Measured properties

Task: give the experimental result for Ni (specific gravity, water at 0 C = 1).
Answer: density 8.9 g/cm³

Task: give the experimental result for C (diamond, specific gravity).
Answer: density 3.52 g/cm³